Reported measurements

- Hf (P63/mmc, hcp, contains 4.1 mass% Zr, 298 K): elastic constant C12 (experimental) 77.2 GPa
- RbCl (cubic, 300 K): elastic constant C12 (experimental) 6.12 GPa
- NiAl (B2, 1273 K): elastic constant C12 (experimental) 120 GPa
- CdTe (cubic): elastic constant C12 (experimental) 36.8 GPa
- MgAl2O4 (Fd-3m, spinel, natural crystal, adiabatic, before heat treatment, 298 K): elastic constant C12 (experimental) 168.9 GPa
- LiF (Fm-3m, NaCl type, 298 K): elastic constant C12 (experimental) 47.67 GPa
- MgAl2O4 (Fd-3m, spinel, 298 K): elastic constant C12 (experimental) 154 GPa
- Al (fcc): elastic constant C12 (experimental) 60.7 GPa
- (ZrO2)0.9187(Y2O3)0.0813 (cubic, 298 K): elastic constant C12 (experimental) 96 GPa
- Bi12SiO20 (sillenite): elastic constant C12 (experimental) 29.4 GPa
- Cu (cubic, 298 K): elastic constant C12 (experimental) 121 GPa
- (ZrO2)0.8448(Y2O3)0.1552 (cubic, 473 K): elastic constant C12 (experimental) 107.3 GPa
- Al2SiO4F2 (topaz): elastic constant C12 (experimental) 126 GPa
- Cu (300 K): elastic constant C12 (experimental) 121 GPa
- Ge (high purity, 273 K): elastic constant C12 (experimental) 48.45 GPa
- Pt (cubic, 298 K): elastic constant C12 (experimental) 251 GPa
- Si (cubic, 298 K): elastic constant C12 (experimental) 64 GPa
- Fe3O4 (298 K): elastic constant C12 (experimental) 106 GPa
- Mg1.8Fe0.2SiO4 (olivine, 1100 K): elastic constant C12 (experimental) 60.5 GPa
- Gd (hexagonal, 298 K): elastic constant C12 (experimental) 24.99 GPa
- Al (cubic, 298 K): elastic constant C12 (experimental) 61.3 GPa
- Fe (Im-3m, α, bcc, 300 K): elastic constant C12 (experimental) 134.6 GPa
- Cu3Au (Pm-3m, L1_2, 298 K): elastic constant C12 (experimental) 135 GPa
- H2O (ice, hexagonal, 270 K): elastic constant C12 (experimental) 6.97 GPa
- Cr2O3 (R-3c, 298 K): elastic constant C12 (experimental) 148 GPa
- SnTe (298 K): elastic constant C12 (experimental) 7.5 GPa
- MgO (Fm-3m, periclase): elastic constant C12 (experimental) 95 GPa
- SiC (α, hexagonal): elastic constant C12 (experimental) 95 GPa
- Na0.91Ca0.09Al1.09Si2.91O8 (plagioclase, twinned natural crystal, treated as monoclinic): elastic constant C12 (experimental) 36.3 GPa
- TiN (film, cubic, epitaxial single-crystal film on MgO(001)): elastic constant C12 (experimental) 165 GPa
- Ni (cubic): elastic constant C12 (experimental) 152 GPa
- Er (P63/mmc, hcp): elastic constant C12 (experimental) 29.4 GPa